Values from experiment

## Si (p-type, as-deposited reactively sputtered TiN film, with TiN)
Lab-measured results
Schottky barrier for holes: 0.69 eV

## C (Fd-3m, (111) face, diamond, p-type, not corrected for image-force lowering, with Al)
Lab-measured results
Schottky barrier for holes: 2.2 eV

## Si ((111) face, p-type, non-uniform junction, with PtSi)
Lab-measured results
Schottky barrier for holes: 0.292 eV

## Al0.48In0.52As (1.4e+16 carriers per cm³, p-type, with Au)
Lab-measured results
Schottky barrier for holes: 0.76 eV

## GaAs ((110) face, p-type, atomically clean surface, with Au, 300 K)
Lab-measured results
Schottky barrier for holes: 0.48 eV

## GaAs (thick diode, with Al)
Lab-measured results
Schottky barrier for holes: 0.61 eV

## Si (p-type Si, polycrystalline metal, with GdSi2)
Lab-measured results
Schottky barrier for holes: 0.71 eV

## AlSb (vacuum cleaved, with Au, 300 K)
Lab-measured results
Schottky barrier for holes: 0.55 eV

## GaAs (p-type, chemically etched, unannealed, hydrogenated in 0.5 atm H2, with Pd, 298 K)
Lab-measured results
Schottky barrier for holes: 0.7 eV

## C (film, (111) face, diamond, B-doped homoepitaxial, oxygen-terminated surface, with Ni, 300 K)
Lab-measured results
Schottky barrier for holes: 1.6 eV

## GaAs (p-type, with Hf, 300 K)
Lab-measured results
Schottky barrier for holes: 0.68 eV

## Si (p-type, from temperature variation of saturation current, with Cu)
Lab-measured results
Schottky barrier for holes: 0.47 eV

## WSe2 (extracted with tunnelling model assuming 1.3 eV gap, with Pd)
Lab-measured results
Schottky barrier for holes: 0.48 eV

## Si (p-type Si, with ZrSi2)
Lab-measured results
Schottky barrier for holes: 0.55 eV

## InAs (p-type)
Lab-measured results
Schottky barrier for holes: 0.47 eV

## GaAs (thick diode, with Ag)
Lab-measured results
Schottky barrier for holes: 0.63 eV